Values from experiment

According to lab measurements, C (Fd-3m, diamond) has a Poisson's ratio of 0.067.
According to lab measurements, Ti (P63/mmc, polycrystal, α (hcp), 298 K) has a Poisson's ratio of 0.34.
According to lab measurements, CaF2 (Fm-3m, fluorite, Hill average from single-crystal constants, 293 K) has a Poisson's ratio of 0.283.
According to lab measurements, Bi12SiO20 has a Poisson's ratio of 0.28.